Values from experiment

compound	linear thermal expansion coefficient (measured) [10⁻⁶/K]
InAs	4.4
AgCd (293 K)	20